Laboratory data

compound	superconducting temperature (measured) [K]
HgBa2Ca3Cu4O10 (P4/mmm, Hg-1234, tetragonal)	126
Hg0.8Tl0.2Ba2Ca2Cu3O8.33 (optimal Tc, nominal oxygen content)	138
BaPt3AuGe12 (filled skutterudite)	7
Ta0.3Nb0.3Hf0.133Zr0.133Ti0.133 (Im-3m, bcc)	7.6